Nickel chromite has a 1.8 eV bandgap.

Lead(II) chromate has a 2.3 eV bandgap.